{"formula": "K2Fe(SO4)2(H2O)6 (at 656 nm, middle principal value)", "source": "measured", "refractive index": 1.4799}
{"formula": "LiAlSi2O6(H2O) (at 589 nm, bikitaite, middle principal value)", "source": "measured", "refractive index": 1.52}